Reported measurements

- Al (approximate value): heat capacity (lab-measured) 24.3 J/(mol K)
- S (α (orthorhombic), 298.15 K): heat capacity (lab-measured) 22.698 J/(mol K)
- Sb2S3 (crystalline, prepared from fused elements, mean over range, 277 to 319 K): heat capacity (lab-measured) 121 J/(mol K)
- CuCl2 (298 K): heat capacity (lab-measured) 72.68 J/(mol K)